Reported measurements

When LiYF4 is measured, the melting point is 825 °C.
Researchers measured KBF(CN)3 (triclinic) and found that its melting point is 215 °C.
Researchers measured TaCl5 and found that its melting point is 216.2 °C.
When Al2O3 (R-3c, corundum, mean value) is measured, the melting point is 2050 °C.
When La5Ge3 is measured, the melting point is 1285 °C.
Researchers measured K2SO4 (β) and found that its melting point is 1069 °C.
When Fe3Zn10 (incongruent (peritectic)) is measured, the melting point is 783 °C.
Researchers measured SnCl4 and found that its melting point is -33 °C.
When Fe (bcc) is measured, the melting point is 1540 °C.
When Ca10(SiO4)3(SO4)3(OH)2 (hydroxylellestadite, incongruent) is measured, the melting point is 1260 °C.
Researchers measured CeGaSe3 and found that its melting point is 1125 °C.
When Mn (coarsely rounded value) is measured, the melting point is 1250 °C.
Researchers measured Ga2Se3 (zincblende) and found that its melting point is 1020 °C.
When NiSb (P63/mmc, NiAs type) is measured, the melting point is 1158 °C.
When Au0.53Cd0.47 (Pm-3m, β′, CsCl type, congruent) is measured, the melting point is 629 °C.
Researchers measured LiEu(SO4)2 (incongruent, approximate) and found that its melting point is 760 °C.
When H2SiCl2 is measured, the melting point is -122 °C.
When Nb3Ge (Pm-3n, Cr3Si type, incongruent (peritectic)) is measured, the melting point is 1970 °C.
When Na2SO3 (P-3) is measured, the melting point is 911 °C.
When K2S(H2O)5 (orthorhombic) is measured, the melting point is 60 °C.
When PbSO4 (DTA peak temperature, gradual decomposition from 1000 C) is measured, the melting point is 1087 °C.
When AsF5 is measured, the melting point is -80.7 °C.
When InBr3 is measured, the melting point is 437 °C.
When CsClO4 is measured, the melting point is 577 °C.